Y (P63/mmc, hcp, 298 K) by measurement -> density 4.457 g/cm³
Tc (P63/mmc, hcp, 293 K) by measurement -> density 11.46 g/cm³
SiO2 (high (β) quartz, high-temperature form) by measurement -> density 2.53 g/cm³
LaTbPbSi2S8 (trigonal, calculated from X-ray cell) by measurement -> density 4.432 g/cm³
PbCO3 (cerussite, specific gravity of mineral) by measurement -> density 6.6 g/cm³
CoSeO4(H2O)5 by measurement -> density 2.512 g/cm³
Ba2TiO4 by measurement -> density 5.3 g/cm³
ZrSiO4 (zircon, blue and colorless gem) by measurement -> density 4.7 g/cm³
Cu (electrolytic tough pitch copper, 298 K) by measurement -> density 8.89 g/cm³
CuPbFe2S2O11(H2O)4 (beaverite) by measurement -> density 4.36 g/cm³
Fe(NH4)3F6 (298 K) by measurement -> density 1.96 g/cm³
CuFeS2 (chalcopyrite) by measurement -> density 4.19 g/cm³
CdF2 (cubic) by measurement -> density 6.39 g/cm³
CeCO3F (bastnaesite) by measurement -> density 4.948 g/cm³
Ag0.899Pd0.101 (nominal 90Ag-10Pd by weight) by measurement -> density 10.57 g/cm³
TiO1.15 (cubic, macroscopic density, quenched from 1000 C, vacancy-containing, 298 K) by measurement -> density 4.854 g/cm³